Laboratory data

composition & method & unit cell \\
\hline
Co2Cr0.6Fe0.4Al (Fm-3m, polycrystal, L2_1, annealed 1100 K, 24 h) & experiment & a = 5.737 Å \\
TbRu4P12 (Im-3, filled skutterudite) & experiment & a = 8.034 Å \\
Pu2C3 (I-43d, cubic I-43d, in equilibrium with PuC) & experiment & a = 8.121 Å \\
Yb2Co17 (hexagonal) & experiment & a = 8.271 Å, c = 8.089 Å \\
BaNi2(AsO4)2 (R-3, 4.2 K) & experiment & a = 4.94 Å, c = 23.43 Å \\
YFe2O4 (R-3m, YbFe2O4 type) & experiment & a = 3.516 Å \\
Be2BO3(OH)(H2O) (P321, powder) & experiment & a = 4.43 Å, c = 5.34 Å \\
CsTaWO6 (Fd-3m, powder, pyrochlore-related, 298 K) & experiment & a = 10.39 Å \\
Cu2HgI4 (α, B3 type) & experiment & a = 6.103 Å \\
Zr (P63/mmc, hcp (A3), 293 K) & experiment & a = 3.228 Å \\
NaHF2 (R-3m, CsCl2I type, 298 K) & experiment & a = 3.468 Å, c = 13.76 Å \\
Rb2Sn2S8 (β, orthorhombic) & experiment & a = 9.987 Å, b = 19.635 Å, c = 13.747 Å \\
Li2SrSnS4 (tetragonal) & experiment & a = 6.659 Å, c = 7.918 Å \\
Fe5Ge3 (P63/mmc, B8_2) & experiment & a = 4.008 Å, c = 5.009 Å \\
CaCrO4(H2O)2 (β) & experiment & a = 16.02 Å, b = 11.39 Å, c = 5.6 Å \\
Ru2Si3 (orthorhombic) & experiment & a = 11.057 Å, b = 8.934 Å, c = 5.533 Å \\